Values from experiment

compound, source, superconducting temperature [K]
HgBa2CaCu2O6 (nominal oxygen content), measured, 127